Measured properties

Task: give the experimental result for La3S4.
Answer: superconducting temperature 8.3 K

Task: give the experimental result for Bi2Sr2CaCu2O8 (Bi-2212, nominal formula).
Answer: superconducting temperature 85 K

Task: give the experimental result for Nb0.82Al0.18 (Pm-3n, polycrystal, A15, Al content approximate, inferred; early-stage A15 phase in reacted Nb/Al composite wire).
Answer: superconducting temperature 14 K

Task: give the experimental result for Nb3Pd2 (I-43m, A12 (chi phase)).
Answer: superconducting temperature 2.47 K

Q: What superconducting temperature has been measured for Nb3In?
A: 9.2 K.

Q: What superconducting temperature has been measured for YBa2Cu3O7 (film, on SrTiO3, processed at 835 C)?
A: 95 K.

Q: What superconducting temperature has been measured for Nb (approximate, niobium layers in Nb/Al/Nb tape)?
A: 9.3 K.

Q: What superconducting temperature has been measured for Ta0.335Nb0.335Hf0.11Y0.074Mo0.036Ti0.11 (Im-3m, bcc)?
A: 6.7 K.